Laboratory data

HfO2 (film, defect band in oxygen-deficient HfOx, NH3-plasma-treated PEALD film, for O vacancy) by measurement -> defect level above the valence band 3.1 eV
Si (double donor, ++/+, interstitial, for V) by measurement -> defect level above the valence band 0.32 eV
GaAs (for Fe, 90 K) by measurement -> defect level above the valence band 0.59 eV
Si (shallow acceptor, for In) by measurement -> defect level above the valence band 0.16 eV
Ge (double acceptor, first ionization (0/-), for Zn) by measurement -> defect level above the valence band 0.03 eV
Si (labelled D (electron trap), implanted impurity, for Na) by measurement -> defect level above the valence band 0.35 eV
Si (donor, planar part-of-hexagonal-ring (PHR) configuration, for trivacancy) by measurement -> defect level above the valence band 0.12 eV
Si (bistable defect, for Au-Ni pair) by measurement -> defect level above the valence band 0.48 eV
ZnTe (acceptor, Zn site, ionization energy, for Li) by measurement -> defect level above the valence band 0.06 eV
In0.53Ga0.47As (deep level attributed to Fe, for Fe) by measurement -> defect level above the valence band 0.41 eV
Ge (double acceptor, second ionisation level, for Mn) by measurement -> defect level above the valence band 0.37 eV
Si (interstitial Fe with substitutional B, (+/0), proposed identity, for Fe-B pair) by measurement -> defect level above the valence band 0.1 eV
C (diamond, acceptor, from hole concentration activation energy, for B) by measurement -> defect level above the valence band 0.368 eV
InP (donor (0/+), substitutional on cation site, for V) by measurement -> defect level above the valence band 0.2 eV
GaN (Ga vacancy or unspecified complex, for Ga vacancy) by measurement -> defect level above the valence band 0.86 eV
Si (donor-like, single vacancy, for vacancy) by measurement -> defect level above the valence band 0.05 eV